Experimental results

By experiment, one obtains for V (Im-3m, bcc) a work function of 4.11 eV.
By experiment, one obtains for W (average value) a work function of 4.54 eV.
By experiment, one obtains for Rb (Im-3m, polycrystal, bcc) a work function of 2.16 eV.
Measurements on K yield a work function of 2.17 eV.
Measurements on Cr (thermionic) yield a work function of 4.5 eV.
Measurements on LuB6 (Richardson work function) yield a work function of 3 eV.
By experiment, one obtains for CeS (1700 K) a work function of 3.95 eV.
By experiment, one obtains for C ((0001) face, graphite, highly oriented pyrolytic graphite, tape-cleaved reference) a work function of 4.47 eV.
By experiment, one obtains for Sn (tetragonal) a work function of 4.51 eV.
Measurements on W ((122) face) yield a work function of 4.47 eV.
Measurements on LaB6 ((110) face, clean, 298 K) yield a work function of 2.5 eV.
By experiment, one obtains for W ((111) face) a work function of 4.37 eV.
Measurements on W ((001) face, Richardson plot slope) yield a work function of 4.52 eV.
Measurements on Ag yield a work function of 4.63 eV.
By experiment, one obtains for Ni a work function of 5.25 eV.
Measurements on Rh (1550 K) yield a work function of 4.58 eV.
Measurements on C (film, graphene, five stacked layers, transferred onto Al2O3/Al foil) yield a work function of 4.6 eV.
Measurements on Al (Fm-3m, α-Al, fcc) yield a work function of 4.28 eV.
By experiment, one obtains for Nd2O3 (effective thermionic work function at T, 1850 K) a work function of 3 eV.
Measurements on C (manufactured carbon or electrographite, not diamond; polycrystalline) yield a work function of 4.62 eV.
Measurements on Ni (average value) yield a work function of 4.96 eV.
Measurements on Sm2O3 yield a work function of 2.8 eV.
Measurements on C (graphite, highly oriented pyrolytic graphite, reference standard for Kelvin probe) yield a work function of 4.8 eV.
By experiment, one obtains for Fe a work function of 4.81 eV.
Measurements on Rb (approximate) yield a work function of 2.2 eV.
By experiment, one obtains for Yb2O3 (film, coating on metal, extrapolated to 0 K from linear high-temperature fit) a work function of 2.7 eV.
Measurements on Dy (P63/mmc, A3 (hcp)) yield a work function of 3.09 eV.
By experiment, one obtains for Nb ((116) face) a work function of 3.95 eV.
Measurements on BaO (800 K) yield a work function of 1.52 eV.
By experiment, one obtains for Ta (Im-3m, (211) face, bcc) a work function of 4.352 eV.
By experiment, one obtains for Cd (average of widely scattered measurements) a work function of 4.08 eV.
Measurements on Cr2O3 (R-3c, corundum) yield a work function of 5.8 eV.